compound	linear thermal expansion coefficient (experimental) [10⁻⁶/K]
Re0.248W0.752 (25 wt% Re, well-annealed, provisional values, 293 K)	4.9
Hf (P63/mmc, hcp, annealed, 293 to 1144 K)	5.9
KBr	37
Be2C (cubic)	10